Measured properties

| compound | smallest direct gap [eV], measured |
|---|---|
| CdO (approximate) | 2.3 |